Values from experiment

Experiments find that Zn3(PO4)2 (α) has a unit cell of a = 8.14 Å, b = 5.63 Å, c = 15.04 Å.

Experiment gives Pb3SeO5 (orthorhombic) a unit cell of a = 10.529 Å.

Experiments find that Ce3Fe0.5SnS7 (hexagonal) has a unit cell of a = 10.173 Å, c = 6.011 Å.

Experiment gives Nb3Ge0.9Te6 (orthorhombic, Ge content approximate (x about 0.9)) a unit cell of a = 6.435 Å.

Experiment gives Cd (hexagonal) a unit cell of a = 2.98 Å.

Experiment gives NdB6 (cubic) a unit cell of a = 4.128 Å.

Experiment gives Co4Na4(P4O12)3 (I-43d) a unit cell of a = 14.593 Å.

Experiment gives Cu2ZnSnS4 (tetragonal) a unit cell of c = 10.892 Å.

Experiment gives SiO2 (low cristobalite (tetragonal), 293 K) a unit cell of a = 4.97 Å, c = 6.92 Å.

Experiments find that ZnCdSnO4 (Fd-3m, spinel) has a unit cell of a = 8.94 Å.

Experiments find that Br2 (oC8, 120 K) has a unit cell of a = 6.737 Å, b = 4.548 Å, c = 8.761 Å.

Experiments find that Be2NH4P3O10 has a unit cell of a = 12.202 Å, b = 8.645 Å, c = 8.949 Å.

Experiments find that Nb2O5 (H, α-monoclinic) has a unit cell of b = 3.822 Å.

Experiment gives CuMgAs (P4/nmm, Cu2Sb type) a unit cell of a = 3.96 Å, c = 6.23 Å.

Experiments find that CaCu(OH)(AsO4) (conichalcite) has a unit cell of a = 7.393 Å, b = 9.22 Å, c = 5.83 Å.

Experiments find that DyCl3 (monoclinic) has a unit cell of a = 6.91 Å, b = 11.97 Å, c = 6.4 Å.